Experimental results

[lab-measured] SiC (ceramic, pressureless sintered, 1273 K): thermal conductivity = 50 W/(m K)